Laboratory data

formula, source, refractive index
"LiTbF4 (at 1064 nm, 300 K)", measured, 1.5
RbGaSiO4 (at 589 nm), measured, 1.6
"KAl3Si3O10(OH)2 (at 589 nm, muscovite, greatest principal value)", measured, 1.6
"KMgCl3(H2O)6 (at 589 nm, carnallite, least principal value)", measured, 1.5
"S (at 589 nm, orthorhombic, least principal value)", measured, 2
"Al2O3 (R-3c, at 546.1 nm, ruby, ruby, 0.05 wt% Cr, along c, 295 K)", measured, 1.8
"K2Mg(SO4)2(H2O)4 (at 589 nm, leonite, greatest principal value)", measured, 1.5
"SrTiO3 (cubic perovskite, paraelectric phase)", measured, 2.4
"SiO2 (at 532 nm, α-quartz, in the basal plane)", measured, 1.5
"Y3Al5O12 (at 589 nm, garnet)", measured, 1.8
"Mg(OH)2 (at 589 nm, brucite, single listed value for anisotropic crystal)", measured, 1.6
"NaNO2 (at 6000 nm, middle principal value)", measured, 1.4
"SnO2 (film, visible)", measured, 2
"NaAl(SiO3)2 (at 589 nm, least principal value)", measured, 1.7
"BaAl2Si2O8 (at 671 nm, paracelsian, least principal value)", measured, 1.6
"CdGeAs2 (I-42d, at 2300 nm, chalcopyrite, in the basal plane)", measured, 3.6
"HgS (at 671 nm, cinnabar, natural, in the basal plane)", measured, 2.8
"CaB3O5(OH) (P21/c, at 589 nm, fabianite, greatest principal value)", measured, 1.6
"Cs2Mn(SO4)2(H2O)6 (P21/c, at 434 nm, Tutton salt, least principal value, 298 K)", measured, 1.5
"ZnS (at 625 nm, α, in the basal plane, 298 K)", measured, 2.4
"Si (at 10500 nm, 299 K)", measured, 3.4
"ZnSe (polycrystal, at 10600 nm, hot-pressed Irtran-4)", measured, 2.4
"NaNO3 (at 687 nm, along c)", measured, 1.3
BaF2 (wavelength not stated; infrared window material), measured, 1.5
"Al2O3 (at 589 nm, hexagonal, in the basal plane)", measured, 1.8
"BaB2O4 (at 643.85 nm, in the basal plane)", measured, 1.7
GaP (at 3330 nm), measured, 3
"Al2O3 (at 644 nm, in the basal plane, 293 K)", measured, 1.8
"RbF (Fm-3m, at 589 nm, NaCl type, 291 K)", measured, 1.4
"K3Fe(CN)6 (at 589 nm, monoclinic, greatest principal value, 298 K)", measured, 1.6
"ZnGeP2 (I-42d, at 10600 nm, chalcopyrite, in the basal plane)", measured, 3.1
"PbAl3(PO4)2(OH)5(H2O) (at 589 nm, plumbogummite, along c)", measured, 1.7